Measured properties

Ba2TbRuO6 (double perovskite) | lab-measured | Néel temperature 58 K
Er (c-axis component orders first; basal plane component orders at lower temperature) | lab-measured | Néel temperature 80 K
FeBO3 (powder, canted antiferromagnet, weak ferromagnetic ordering temperature) | lab-measured | Néel temperature 348 K
Fe0.10Mn0.90HoO3 | lab-measured | Néel temperature 40 K
MnS2 (cubic) | lab-measured | Néel temperature 48 K
Ta2Co4O9 (P-3c1, corundum type) | lab-measured | Néel temperature 21 K
SmFeO3 | lab-measured | Néel temperature 673 K
Fe(OH)CrO4 | lab-measured | Néel temperature 104 K